Reported measurements

Ni (273 K) | experimental | resistivity 6.38 μΩ cm
Zn (P63/mmc, hcp, 293 K) | experimental | resistivity 5.916 μΩ cm